Laboratory data

Task: give the experimental result for GaP (acceptor, neutral to singly ionized, substitutional metal site, for Cr).
Answer: defect level above the valence band 1.13 eV

Task: give the experimental result for GaAs (acceptor, neutral to singly ionized (0/-), substitutional Ga site, for Ni).
Answer: defect level above the valence band 0.2 eV

Task: give the experimental result for Ge (hole trap in quenched Ge, for Cu substitutional-interstitial pair).
Answer: defect level above the valence band 0.09 eV

Q: What defect level above the valence band has been measured for SiC (P63mc, 6H, donor, for Er)?
A: 0.78 eV.

Q: What defect level above the valence band has been measured for Ge (donor, for Au)?
A: 0.04 eV.

Q: What defect level above the valence band has been measured for ZnS (cubic, deep acceptor, W2+ on cation (Zn) site, for W)?
A: 2.548 eV.

Task: give the experimental result for Si (monovacancy, 2+/+ transition, for vacancy).
Answer: defect level above the valence band 0.13 eV

Q: What defect level above the valence band has been measured for Ge (acceptor, ionization energy, in Ni-doped Ge, for vacancy)?
A: 0.02 eV.

Task: give the experimental result for Si (donor, configuration 2, metastable at room temperature, for Fe-Al pair).
Answer: defect level above the valence band 0.13 eV

Q: What defect level above the valence band has been measured for Si (acceptor level in In-doped Si, tentative assignment, for In-C pair)?
A: 0.11 eV.

Q: What defect level above the valence band has been measured for Cu2ZnSnS4 (film, acceptor, assigned by comparison with calculation, for Cu vacancy)?
A: 0.045 eV.

Task: give the experimental result for Si (hole trap, seen in p-type Si, for FeH pair (interstitial Fe + H)).
Answer: defect level above the valence band 0.31 eV

Q: What defect level above the valence band has been measured for C (film, diamond, acceptor, CVD layer, lowered by heavy doping of about 1e20 cm-3, for B)?
A: 0.29 eV.

Task: give the experimental result for C (diamond, acceptor, B density about 2.8e17 cm-3, from fit including excited states, for B).
Answer: defect level above the valence band 0.323 eV

Q: What defect level above the valence band has been measured for GaN (P63mc, wurtzite, acceptor, Ga site, first of two levels, for Hg)?
A: 0.41 eV.

Q: What defect level above the valence band has been measured for ZnSe (acceptor, for Na)?
A: 0.09 eV.

Task: give the experimental result for Si (donor, for Au-H pair).
Answer: defect level above the valence band 0.21 eV

Task: give the experimental result for Si (donor, for Fe2B complex).
Answer: defect level above the valence band 0.57 eV

Q: What defect level above the valence band has been measured for GaAs (simple acceptor, for Pb)?
A: 0.12 eV.

Task: give the experimental result for BaTiO3 (thermal level, Fe3+/4+, in Rh-doped crystal, for Fe).
Answer: defect level above the valence band 0.9 eV

Task: give the experimental result for Si (level H64, slow-diffusing, for Hf).
Answer: defect level above the valence band 0.13 eV

Q: What defect level above the valence band has been measured for Si (donor, for Au-V pair (V = vanadium))?
A: 0.42 eV.

Q: What defect level above the valence band has been measured for Si (fast-forming light-induced recombination centre, for boron-oxygen complex)?
A: 0.6 eV.

Q: What defect level above the valence band has been measured for Si (for interstitial Al-substitutional Al pair)?
A: 0.23 eV.